Laboratory data

- Pt (Fm-3m, fcc, 273 to 373 K): linear thermal expansion coefficient (lab-measured) 8.99 10⁻⁶/K
- ScMgAlO4 (R-3m, along a): linear thermal expansion coefficient (lab-measured) 6.2 10⁻⁶/K
- Pr (P63/mmc, α, double close-packed hexagonal, average over directions, 297 K): linear thermal expansion coefficient (lab-measured) 6.7 10⁻⁶/K
- Ca2MgSi2O7 (akermanite, along c, 300 K): linear thermal expansion coefficient (lab-measured) 5.9 10⁻⁶/K
- Gd0.5Sr0.5MnO3: linear thermal expansion coefficient (lab-measured) 6.84 10⁻⁶/K
- BN (F-43m, cubic, zinc blende): linear thermal expansion coefficient (lab-measured) 1.15 10⁻⁶/K
- ThSiO4 (β, monoclinic, along c, 873 K): linear thermal expansion coefficient (lab-measured) 3.9 10⁻⁶/K
- MgF2 (P42/mnm, along c, 300 K): linear thermal expansion coefficient (lab-measured) 14.2 10⁻⁶/K